Values from experiment

composition & method & band gap [eV] \\
\hline
BN (hexagonal, direct) & experiment & 5.9 \\
CdS (direct) & experiment & 2.56 \\
AgBiS2 (P-3m1, β, hexagonal) & experiment & 0.9 \\
CdTe (77.3 K) & experiment & 1.59 \\